Reported measurements

By experiment, one obtains for V2O3 (metallic phase above 168 K) a Curie-Weiss temperature of -600 K. By experiment, one obtains for DyRhIn5 (along [001]) a Curie-Weiss temperature of 6.4 K. By experiment, one obtains for ZnCr2S4 (Fd-3m) a Curie-Weiss temperature of 18 K. Measurements on LiMn2O4 yield a Curie-Weiss temperature of -260 K.